| Compound | Eg (eV) |
|---|---|
| Cu2BaSnSe4 | 1.72 |
| SrCdSnSe4 | 1.54 |